Reported measurements

formula & method & defect level below the conduction band [eV] \\
\hline
Ge (shallow state attributed to dislocation strain field, for dislocation) & experiment & 0.09 \\
Si (E-center, acceptor (-/0), for phosphorus-vacancy pair) & experiment & 0.45 \\
Al2O3 (film, 20 nm thick ALD film, for O vacancy) & experiment & 1.5 \\
Ge (donor, ground state, for Bi) & experiment & 0.013 \\
InP (donor, Ti4+/Ti3+, for Ti) & experiment & 0.54 \\
SiC (film, 4H, V-related level in n-type epitaxial layer, for V) & experiment & 0.97 \\
Si (level E70, slow-diffusing, for Hf) & experiment & 0.12 \\
Si (donor, optical ionisation energy, at liquid helium temperature, about 1e16 dopants per cm3, for As) & experiment & 0.053 \\
Si (donor, ionization energy, for As) & experiment & 0.05 \\
In0.5Al0.4Ga0.1P (film, oxygen-related deep level, approximate, nearly independent of Al content, for O) & experiment & 0.9 \\
Ge (double acceptor, A2- state, for Mn) & experiment & 0.37 \\
SiC (P63mc, 4H, acceptor, for Cr) & experiment & 0.15 \\
SnO2 (P42/mnm, rutile, donor, donor density 9.4e16 cm-3, for Sb) & experiment & 0.028 \\
Si (donor, for O) & experiment & 0.16 \\
Ge (donor, ground state, for As) & experiment & 0.014 \\
GaAs (film, deep electron trap, thermal activation energy, undoped n-type MOCVD layer, for EL2 defect) & experiment & 0.8 \\